Q: What diffusion prefactor D0 has been measured for Zr (Im-3m, polycrystal, β, for W, 1173 to 1523 K)?
A: 0.41 cm²/s.